Reported measurements

Task: give the experimental result for LiB3O5 (at 1064 nm, d31).
Answer: second-harmonic coefficient 0.85 pm/V

Q: What second-harmonic coefficient has been measured for RbTiOAsO4 (at 1064 nm, d31)?
A: 2.3 pm/V.

Task: give the experimental result for KNbO3 (at 1064.2 nm, d32, point group mm2).
Answer: second-harmonic coefficient 11.34 pm/V

Q: What second-harmonic coefficient has been measured for RbH2PO4 (-42m, d36, fundamental 1064 nm where available)?
A: 0.4 pm/V.